Values from experiment

[measured] YBa2Cu4O8: unit cell = a = 3.841 Å, b = 3.872 Å, c = 27.24 Å
[measured] Fe2VO4 (Fd-3m, spinel): unit cell = a = 8.415 Å
[measured] NH4FeBP2O8(OH) (monoclinic): unit cell = b = 8.309 Å
[measured] RhNbSn (F-43m, MgAgAs type): unit cell = a = 6.132 Å
[measured] HoMnO3: unit cell = a = 5.255 Å, b = 5.831 Å, c = 7.354 Å
[measured] SbF3: unit cell = a = 7.241 Å, b = 7.456 Å, c = 4.94 Å
[measured] Nb0.5V0.5 (arc-melted, annealed): unit cell = a = 3.185 Å
[measured] WP2 (α, NbAs2 type): unit cell = a = 8.502 Å, b = 3.17 Å, c = 7.466 Å
[measured] Nd2O2Se (P-3m1, hexagonal La2O3 type): unit cell = a = 3.975 Å, c = 6.985 Å
[measured] RbOH (anti-TlI type): unit cell = a = 4.15 Å, b = 12.2 Å, c = 4.3 Å
[measured] Ca2FeB2Si2O10 (homilite, natural mineral, Fe0.90Mn0.03, slight OH): unit cell = a = 9.786 Å, b = 7.621 Å
[measured] (H3O)2Cu(UO2)2(SiO4)2(H2O)2 (cuprosklodowskite): unit cell = a = 7.052 Å, b = 9.267 Å, c = 6.655 Å
[measured] MgFe2O4 (Fd-3m, magnesioferrite): unit cell = a = 8.394 Å
[measured] AgYbSe2 (orthorhombic, AgErSe2 type): unit cell = a = 4.16 Å, b = 6.77 Å, c = 13.54 Å
[measured] NbAs (I41md, NbAs type): unit cell = a = 3.452 Å, c = 11.68 Å
[measured] CdDy4S7 (Y5S7 type): unit cell = a = 12.84 Å, b = 3.83 Å, c = 11.48 Å
[measured] PbI2 (298 K): unit cell = a = 4.557 Å, c = 6.979 Å
[measured] Sr10(CrO4)6(OH)2 (P63/m, apatite): unit cell = a = 9.98 Å, c = 7.4 Å
[measured] SnS (orthorhombic): unit cell = a = 4.349 Å, b = 11.202 Å, c = 3.988 Å
[measured] UO3 (α): unit cell = a = 3.963 Å, c = 4.16 Å
[measured] Cu0.5Ni1.5SnS4 (cubic): unit cell = a = 10.3 Å
[measured] SmTe (Fm-3m, NaCl type): unit cell = a = 6.595 Å
[measured] CuSO4(H2O)3 (bonattite): unit cell = a = 5.592 Å, b = 13.029 Å, c = 7.341 Å
[measured] Li0.12Na0.88Ta0.4Nb0.6O3 (ceramic, orthorhombic P21ma, initial ceramic, coexisting with R3c phase): unit cell = a = 5.507 Å, b = 7.751 Å, c = 5.483 Å
[measured] CdTb (Pm-3m, CsCl type, 298 K): unit cell = a = 3.723 Å
[measured] ScRu3C (Pm-3m, filled Cu3Au type, slightly carbon-deficient ScRu3C1-x, in equilibrium with Ru and C): unit cell = a = 4.031 Å
[measured] CuSb (P63/mmc, NiAs type, 298 K): unit cell = a = 3.874 Å, c = 5.193 Å
[measured] Mg2Sn (300 K): unit cell = a = 6.765 Å
[measured] CeGa3.125Pd0.875 (I4/mmm, BaAl4 type): unit cell = a = 4.309 Å, c = 10.515 Å
[measured] Fe7Si8O22(OH)2 (grunerite, I2/m setting): unit cell = a = 9.94 Å
[measured] MnSO3 (β): unit cell = a = 8.227 Å, b = 12.199 Å, c = 5.419 Å
[measured] Be(NO3)2(H2O)4 (I-42d): unit cell = a = 11.636 Å, c = 6.252 Å